Laboratory data

compound, source, elastic constant C12 [GPa]
"Pb (isothermal, 293 K)", lab-measured, 41.4
Gd3Sc2Ga3O12, lab-measured, 104.9